Values from experiment

compound	Debye temperature (lab-measured) [K]
Zn (for T near half the Debye temperature, calorimetric)	250
Pd (low temperature, calorimetric)	275